Reported measurements

compound, source, refractive index
"MgF2 (at 4000 nm, along c, 298 K)", measured, 1.359